Values from experiment

Measurements on CaSO4(H2O)0.5 (β, 298.15 K) yield a standard entropy of 134.3 J/(mol K).

By experiment, one obtains for TaFe2 (hexagonal, 298 K) a standard entropy of 106.7 J/(mol K).

By experiment, one obtains for NiSiF6(H2O)6 (R-3, 298.15 K) a standard entropy of 415.2 J/(mol K).

Measurements on CaSO4(H2O)0.5 (hemihydrate, 298 K) yield a standard entropy of 134.3 J/(mol K).

Measurements on AgGaSe2 (298 K) yield a standard entropy of 159.6 J/(mol K).

Measurements on B (298.15 K) yield a standard entropy of 5.834 J/(mol K).

Measurements on Cr23C6 (298 K) yield a standard entropy of 612.1 J/(mol K).

By experiment, one obtains for Zn2TiO4 (tetragonal, 298 K) a standard entropy of 144.8 J/(mol K).

By experiment, one obtains for Zn3P2 (298 K) a standard entropy of 150.6 J/(mol K).

Measurements on UPb3 (Pm-3m, AuCu3 type, 298 K) yield a standard entropy of 231.2 J/(mol K).

Measurements on Na2HPO4 (298 K) yield a standard entropy of 150 J/(mol K).

Measurements on Ba (α, 298.15 K) yield a standard entropy of 62.475 J/(mol K).